{"formula": "Co (fcc, high-angle, 1728 K)", "source": "measured", "grain-boundary energy [J/m²]": 1}
{"formula": "Pt", "source": "measured", "grain-boundary energy [J/m²]": 0.78}
{"formula": "Al (average over unspecified grain boundaries, 723 K)", "source": "measured", "grain-boundary energy [J/m²]": 0.33}
{"formula": "LiF (polycrystal, high-angle, 873 K)", "source": "measured", "grain-boundary energy [J/m²]": 0.4}
{"formula": "Fe (Im-3m, polycrystal, δ, general high-angle boundary, 1723 K)", "source": "measured", "grain-boundary energy [J/m²]": 0.47}
{"formula": "Sn (random high-angle boundary, 496 K)", "source": "measured", "grain-boundary energy [J/m²]": 0.16}
{"formula": "Ag (polycrystal, fcc, general grain boundary, 1223 K)", "source": "measured", "grain-boundary energy [J/m²]": 0.38}
{"formula": "Sn (polycrystal, large-angle boundary, free energy)", "source": "measured", "grain-boundary energy [J/m²]": 0.16}
{"formula": "Cu0.706Zn0.294 (fcc, coherent twin boundary, 1123 K)", "source": "measured", "grain-boundary energy [J/m²]": 0.014}
{"formula": "Pd (polycrystal, random high-angle boundaries, area-averaged, enthalpic part, nanocrystalline sample)", "source": "measured", "grain-boundary energy [J/m²]": 0.8}
{"formula": "Al (general grain boundary, generally at elevated temperature)", "source": "measured", "grain-boundary energy [J/m²]": 0.33}
{"formula": "Sn (high-angle boundary)", "source": "measured", "grain-boundary energy [J/m²]": 0.16}
{"formula": "Ag (Fm-3m, fcc, coherent twin boundary)", "source": "measured", "grain-boundary energy [J/m²]": 0.008}
{"formula": "Cu0.84Al0.16 (fcc, coherent twin boundary, 1073 K)", "source": "measured", "grain-boundary energy [J/m²]": 0.01}